Measured properties

## W (typical approximate value, possibly cold-worked)
Experimental results
Young's modulus: 400 GPa